Al2O3 (R-3c, ceramic, α (corundum), 99.9% pure, at 1 MHz, 298 K) by measurement -> static permittivity 10.1
C (diamond) by measurement -> static permittivity 5.58
SiO2 (amorphous, film, RF sputtered film) by measurement -> static permittivity 4
BaTiO3 by measurement -> static permittivity 1900
HfO2 (film, approximate, capacitor film) by measurement -> static permittivity 24
SiO2 (amorphous, vitreous silica, at 1 kHz, low hydroxyl, higher alkali, 573 K) by measurement -> static permittivity 4
CaTi0.3Mg0.2333Nb0.4667O3 (ceramic, microwave frequency) by measurement -> static permittivity 42
I2 (along c, 300 K) by measurement -> static permittivity 40
BaSO4 (barite, at about 100 Hz, along a) by measurement -> static permittivity 7.13
Al2O3 (ceramic, 99.5% alumina) by measurement -> static permittivity 9.8
BaTiO3 (ceramic, poled, perpendicular to poling axis, unclamped) by measurement -> static permittivity 1450
Al2O3 (film, 50 nm ALD film on 4H-SiC, Ar pre-bake, likely contaminated interface, annealed 500 C, 298 K) by measurement -> static permittivity 7.4
CdTe (F-43m, zinc blende, 300 K) by measurement -> static permittivity 10.6
La2CuO4 by measurement -> static permittivity 30
Na0.31Bi0.45Sr0.21Ti0.92Mg0.0533Nb0.0267O3 (ceramic, 298 K) by measurement -> static permittivity 1230
Ba4(La0.32Sm0.5Bi0.18)9.333Ti18O54 (ceramic, at microwave (GHz) frequency) by measurement -> static permittivity 120.2
Al6Si2O13 (ceramic, mullite, sintered, >99% dense) by measurement -> static permittivity 7.63
Ca4NiNb2TiO12 (ceramic, at 4.1 GHz) by measurement -> static permittivity 36
Ti0.77Cu0.0767Nb0.1533O2 (ceramic, microwave, with 2 wt% B2O3 sintering aid) by measurement -> static permittivity 95.7
CaZr0.6Ti0.4O3 (ceramic, microwave frequency) by measurement -> static permittivity 78
Al2O3 (ceramic, at 1 MHz, 99.9% pure, 298 K) by measurement -> static permittivity 9.8
CuO (melaconite, 298 K) by measurement -> static permittivity 18.1
KNbO3 (mm2, eps33, clamped, along c) by measurement -> static permittivity 24
KNbO3 (orthorhombic, unclamped, along b, 298 K) by measurement -> static permittivity 1000
BaTiO3 (tetragonal, [111]-poled multidomain, 5.5 um domains, constant stress, along [111], 298 K) by measurement -> static permittivity 2762
SrTiO3 (film, perovskite, at 10 kHz, polycrystalline sol-gel film on MgO/Pt, compressive stress, 30 K) by measurement -> static permittivity 613
Al2O3 (film, low frequency, typical passivation layer) by measurement -> static permittivity 8
ZnS (polycrystal, CVD multispectral grade, low frequency) by measurement -> static permittivity 8.393
Ba0.85Ca0.15Zr0.1Ti0.9O3 (ceramic, doped with 0.04 wt% CeO2) by measurement -> static permittivity 4843
Pb2CdWO6 (perovskite, approximate, 298 K) by measurement -> static permittivity 70
H2O (ordinary ice, low-frequency limit of dipole dispersion, 228.45 K) by measurement -> static permittivity 104
Ba0.94Ca0.06Ti0.93Hf0.07O3 (ceramic, rhombohedral-orthorhombic phase boundary, 298 K) by measurement -> static permittivity 2050